Values from experiment

[measured] Fe0.81Ga0.19 (polycrystal, A2, directionally grown rod, 720 mm/h, along rod axis, medium <001> texture, no prestress): saturation magnetostriction = 97 10⁻⁶
[measured] Fe40Ni38Mo4B18 (amorphous): saturation magnetostriction = 10 10⁻⁶
[measured] Y3Fe4.52Sc0.48O12 (garnet, along [100], 300 K): saturation magnetostriction = -0.91 10⁻⁶
[measured] TbNi0.4Fe1.6 (Fd-3m, polycrystal, MgCu2 type, 298 K): saturation magnetostriction = 1151 10⁻⁶
[measured] Ni (along [111], 298 K): saturation magnetostriction = -22.6 10⁻⁶
[measured] Ni90Pd10 (polycrystal, 290 K): saturation magnetostriction = -35 10⁻⁶
[measured] Fe (rounded value, along [111], 298 K): saturation magnetostriction = -21 10⁻⁶
[measured] Fe74Ru6P13C7 (amorphous, melt-quenched ribbon, 298 K): saturation magnetostriction = 17.7 10⁻⁶
[measured] Ni97.5Co0.5Mo1.85 (polycrystal, 90 K): saturation magnetostriction = -29.5 10⁻⁶
[measured] Fe3O4 (spinel): saturation magnetostriction = 35 10⁻⁶
[measured] Mn1.05Fe1.95O4 (Fd-3m, spinel, along [111], 293 K): saturation magnetostriction = 4 10⁻⁶
[measured] Fe0.984Ti0.016 (along [111], 293 K): saturation magnetostriction = -16 10⁻⁶
[measured] Ti0.56Fe2.44O4 (spinel, along [111], 290 K): saturation magnetostriction = 92 10⁻⁶
[measured] Ni0.96Co0.04 (polycrystal, 298 K): saturation magnetostriction = -31 10⁻⁶
[measured] Fe2.4Ti0.6O4 (polycrystal, titanomagnetite): saturation magnetostriction = 114 10⁻⁶
[measured] Fe90.14Ga9.7C0.16 (value is (3/2)lambda100, not lambda100; water-quenched, along [100]): saturation magnetostriction = 147 10⁻⁶